Measured properties

composition & method & unit cell \\
\hline
Be2.4Cu (Fd-3m, C15) & experiment & a = 5.94 Å \\
SnTe & experiment & a = 6.33 Å \\